Experimental results

In the laboratory, TiO2 (powder, TiO2-B, nanowires 50-200 nm wide) shows a unit cell of a = 12.288 Å, b = 3.759 Å, c = 6.482 Å. In the laboratory, NpH3 (hexagonal) shows a unit cell of a = 3.771 Å, c = 6.713 Å. In the laboratory, Fe(OH)2 (brucite type) shows a unit cell of a = 3.26 Å. According to lab measurements, LiAlSi2O6 (spodumene, 298 K) has a unit cell of a = 9.45 Å, b = 8.39 Å, c = 5.22 Å. In the laboratory, Au0.235Cu0.312Zn0.453 (Fm-3m, β″, Heusler (Cu2MnAl type)) shows a unit cell of a = 6.098 Å. According to lab measurements, N2O4 (I213) has a unit cell of a = 7.79 Å. In the laboratory, KNbO3 (monoclinic) shows a unit cell of a = 4.049 Å, b = 3.992 Å, c = 4.02 Å. According to lab measurements, YbFeMnO4 (R-3m, (1,1)-type) has a unit cell of a = 3.457 Å. According to lab measurements, Cu15Si4 (I-43d, cubic bcc) has a unit cell of a = 9.694 Å. In the laboratory, Fe2ErH3.4 (Fd-3m, β) shows a unit cell of a = 7.825 Å. In the laboratory, Ni2SiO4 (olivine, Pbnm setting) shows a unit cell of a = 4.726 Å, b = 10.118 Å, c = 5.913 Å. In the laboratory, Zn2P2O7(H2O)4 shows a unit cell of a = 9.07 Å, b = 25.27 Å, c = 8.32 Å. According to lab measurements, Ce(SeO3)2 has a unit cell of a = 7.008 Å, b = 10.587 Å, c = 7.262 Å. According to lab measurements, NbN (293 K) has a unit cell of a = 4.394 Å. According to lab measurements, Mn1.34Sn6.66Bi8Se20 (monoclinic) has a unit cell of a = 13.648 Å, b = 4.175 Å, c = 17.463 Å. In the laboratory, TlInP2O7 (NaFeP2O7 (I) type) shows a unit cell of a = 7.545 Å, b = 10.384 Å, c = 8.455 Å.